Measured properties

Measurements on ZnO (organic clean, air exposed; ideality factor 1.0, with Ag) yield a Schottky barrier for electrons of 0.74 eV.
By experiment, one obtains for GaAs (n-type, Nd about 1e15 cm-3, with Al) a Schottky barrier for electrons of 0.8 eV.
By experiment, one obtains for Ge ((100) face, n-type, apparent barrier, ideality factor 1.49, with NiGe) a Schottky barrier for electrons of 0.5 eV.
Measurements on ZnO ((0001) face, chemically cleaned, air exposed, highest value; ideality factor 1.08, with Ag) yield a Schottky barrier for electrons of 1.11 eV.
By experiment, one obtains for Si ((111) face, (7x7)i interface, from Fermi level pinning position, with Cs) a Schottky barrier for electrons of 0.49 eV.
Measurements on SiC (P63mc, (000-1) face, 4H, n-type, with Au) yield a Schottky barrier for electrons of 1.8 eV.
By experiment, one obtains for ZnO (film, n-type, in the dark, ideality factor 1.76, with Ni, 298 K) a Schottky barrier for electrons of 0.705 eV.
Measurements on GaAs (n-type, with Au) yield a Schottky barrier for electrons of 0.92 eV.